Laboratory data

## CuS
Measured results
formation enthalpy: -12 kcal/mol